Reported measurements

Experiment gives PbCl2 (cotunnite, given as specific gravity, 298 K) a density of 5.8 g/cm³.